{"formula": "Ni3S2 (trigonal, 298 K)", "source": "experimental", "formation enthalpy [kJ/mol]": -203}
{"formula": "EuCl3 (298 K)", "source": "experimental", "formation enthalpy [kJ/mol]": -936}
{"formula": "ZrO2 (298.15 K)", "source": "experimental", "formation enthalpy [kJ/mol]": -1098}
{"formula": "CaS", "source": "experimental", "formation enthalpy [kJ/mol]": -460.5}
{"formula": "AlBr3 (298 K)", "source": "experimental", "formation enthalpy [kJ/mol]": -527.2}
{"formula": "PbBi4Te7", "source": "experimental", "formation enthalpy [kJ/mol]": -223}
{"formula": "Na2HPO3(H2O)5 (298 K)", "source": "experimental", "formation enthalpy [kJ/mol]": -2897}
{"formula": "S (monoclinic, relative to orthorhombic sulfur, 298 K)", "source": "experimental", "formation enthalpy [kJ/mol]": 0.33}
{"formula": "ZrB2 (hexagonal, 298 K)", "source": "experimental", "formation enthalpy [kJ/mol]": -326.6}
{"formula": "K2PdF6 (298 K)", "source": "experimental", "formation enthalpy [kJ/mol]": -2040}
{"formula": "P4O10 (amorphous, 298 K)", "source": "experimental", "formation enthalpy [kJ/mol]": -3044.6}
{"formula": "W3O (298.15 K)", "source": "experimental", "formation enthalpy [kJ/mol]": -316}
{"formula": "TiN (298 K)", "source": "experimental", "formation enthalpy [kJ/mol]": -334.4}
{"formula": "PbS (galena, 298.15 K)", "source": "experimental", "formation enthalpy [kJ/mol]": -97.709}
{"formula": "TiO (cubic, 298 K)", "source": "experimental", "formation enthalpy [kJ/mol]": -519.7}
{"formula": "Na2SO4 (298 K)", "source": "experimental", "formation enthalpy [kJ/mol]": -1391}
{"formula": "NaCl (298 K)", "source": "experimental", "formation enthalpy [kJ/mol]": -414}
{"formula": "SrMoO4 (tetragonal, 298 K)", "source": "experimental", "formation enthalpy [kJ/mol]": -1549.3}
{"formula": "MnBr2(H2O)4 (monoclinic, 298 K)", "source": "experimental", "formation enthalpy [kJ/mol]": -1539}
{"formula": "MnSO4(H2O)4 (298.15 K)", "source": "experimental", "formation enthalpy [kJ/mol]": -2257}
{"formula": "Li2SO4 (298 K)", "source": "experimental", "formation enthalpy [kJ/mol]": -1434.4}
{"formula": "SbI3 (298 K)", "source": "experimental", "formation enthalpy [kJ/mol]": -95.4}
{"formula": "MoS2 (298 K)", "source": "experimental", "formation enthalpy [kJ/mol]": -275.4}
{"formula": "MgOHCl (298 K)", "source": "experimental", "formation enthalpy [kJ/mol]": -799.2}